Values from experiment

formula, source, zone-centre LO phonon [cm⁻¹]
KBr (low-temperature value where available), experimental, 168
"CuI (F-43m, zincblende)", experimental, 141
ZnO (in the basal plane), experimental, 589
AgF, experimental, 320
"InSb (cubic, 298 K)", experimental, 190
RbI, experimental, 106
InSb (at liquid helium temperature), experimental, 197
ZnS0.597Se0.403 (upper of two LO modes), experimental, 336
"ZnO (P63mc, wurtzite, A1, bulk sample)", experimental, 574
"GaP (F-43m, zincblende)", experimental, 403
"ZnTe (cubic, 298 K)", experimental, 207
"AlN (P63mc, wurtzite, A1, 300 K)", experimental, 886
ZnTe (77 K), experimental, 210
CsCl, experimental, 168
"AlN (P63mc, wurtzite, A1)", experimental, 897
PbSe (300 K), experimental, 133